Experimental results

When Li2CO3 (monoclinic, 298 K) is measured, the standard entropy is 90.2 J/(mol K). Researchers measured ZnBr2 (I41/acd, 298 K) and found that its standard entropy is 136 J/(mol K). When Al4C3 (hexagonal, 298 K) is measured, the standard entropy is 88.9 J/(mol K). Researchers measured VOCl2 (298 K) and found that its standard entropy is 130 J/(mol K). When VN (Fm-3m, NaCl type, 298 K) is measured, the standard entropy is 37 J/(mol K). When LiCl (powder, 298.15 K) is measured, the standard entropy is 59.3 J/(mol K). When Hg2Br2 (298 K) is measured, the standard entropy is 218 J/(mol K). Researchers measured Li2WO4 (trigonal) and found that its standard entropy is 113 J/(mol K). When Cd (γ, 298.15 K) is measured, the standard entropy is 51.8 J/(mol K). Researchers measured Na2S2O3 (P21/c, 298 K) and found that its standard entropy is 146 J/(mol K). Researchers measured ThO2 (Fm-3m, fluorite, 298 K) and found that its standard entropy is 65.24 J/(mol K). When KClO4 (rhomb, 298 K) is measured, the standard entropy is 151 J/(mol K). When WSi2 (tetragonal, 298 K) is measured, the standard entropy is 64 J/(mol K). Researchers measured ZnBr2 (298 K) and found that its standard entropy is 136 J/(mol K). When TlI (rhomb, 298 K) is measured, the standard entropy is 127.7 J/(mol K). Researchers measured Be (α, 298.15 K) and found that its standard entropy is 9.44 J/(mol K). When CaCO3 (calcite, 298 K) is measured, the standard entropy is 91.71 J/(mol K). Researchers measured Si (Fd-3m, diamond) and found that its standard entropy is 18.9 J/(mol K). Researchers measured FeI2 (trigonal) and found that its standard entropy is 170 J/(mol K). When CuCl (298.15 K) is measured, the standard entropy is 84.5 J/(mol K). When Mn2O3 (Sc2O3 type, 298 K) is measured, the standard entropy is 110 J/(mol K). When Ca2Al2SiO7 (gehlenite, 298.15 K) is measured, the standard entropy is 210.1 J/(mol K). When SiC (β, 298 K) is measured, the standard entropy is 16.51 J/(mol K). When CaF2 (fluorite, 298.15 K) is measured, the standard entropy is 68.9 J/(mol K). When Cr7C3 (298 K) is measured, the standard entropy is 201.1 J/(mol K). When Ni3C (298 K) is measured, the standard entropy is 106.17 J/(mol K). Researchers measured KAlSi3O8 (C2/m, sanidine, 298.15 K) and found that its standard entropy is 232.9 J/(mol K). When PbS (galena, 298 K) is measured, the standard entropy is 91.4 J/(mol K). Researchers measured SnO (298 K) and found that its standard entropy is 57.4 J/(mol K). When Cd(OH)2 (precipitate, 298 K) is measured, the standard entropy is 96 J/(mol K). When LiF (298 K) is measured, the standard entropy is 35.58 J/(mol K). Researchers measured Ca(NO3)2(H2O)3 (298 K) and found that its standard entropy is 310 J/(mol K).